As measured, Ba(NO2)2(H2O) (hexagonal) is found to have a piezoelectric coefficient d14 of 0.47 pC/N.

SiO2 (α-quartz, sign depends on axis convention) was studied experimentally, and its piezoelectric coefficient d14 equals -0.67 pC/N.

SiO2 (trigonal, point group D3) was studied experimentally, and its piezoelectric coefficient d14 equals 0.8 pC/N.

As measured, NH4H2PO4 (tetragonal paraelectric, 293 K) is found to have a piezoelectric coefficient d14 of 1.76 pC/N.